{"formula": "C (diamond, 298 K)", "source": "experimental", "formation enthalpy [kJ/mol]": 1.9}
{"formula": "Co(IO3)2(H2O)4 (298 K)", "source": "experimental", "formation enthalpy [kJ/mol]": -1680}
{"formula": "CdTe", "source": "experimental", "formation enthalpy [kJ/mol]": -93}
{"formula": "ZnTe (F-43m, zincblende, 298 K)", "source": "experimental", "formation enthalpy [kJ/mol]": -120}